Reported measurements

Q: What formation enthalpy has been measured for PH4Cl?
A: -145 kJ/mol.

Q: What formation enthalpy has been measured for S (β, monoclinic, relative to α (rhombic) sulfur)?
A: 0.33 kJ/mol.

Q: What formation enthalpy has been measured for Lu2(SeO3)3(H2O)8 (amorphous, octahydrate, water content assumed, 298 K)?
A: -5180 kJ/mol.

Q: What formation enthalpy has been measured for PdO (298.15 K)?
A: -116 kJ/mol.